By experiment, one obtains for Pt (mean value, about room temperature to 100 C) a heat capacity of 26.1 J/(mol K). Measurements on Ti (commercially pure, 99.0%, 298 K) yield a heat capacity of 25 J/(mol K). Measurements on ZnTe (F-43m, sphalerite, 300 K) yield a heat capacity of 51 J/(mol K). By experiment, one obtains for CaC2 (298 K) a heat capacity of 63 J/(mol K). Measurements on H2O (ice, 273 K) yield a heat capacity of 37.8 J/(mol K). By experiment, one obtains for Co (mean over range, 288 to 373 K) a heat capacity of 25.4 J/(mol K). By experiment, one obtains for Rh (fcc, 273 K) a heat capacity of 25.3 J/(mol K). Measurements on Cu2S (chalcocite, 292 to 325 K) yield a heat capacity of 79.8 J/(mol K).